Reported measurements

compound	nanoindentation hardness (measured) [kgf/mm²]
Sn (Vickers indenter)	9.76
Ti0.85Nb0.15N (film, arc ion plated coating, after annealing 900 °C in argon, 298 K)	1210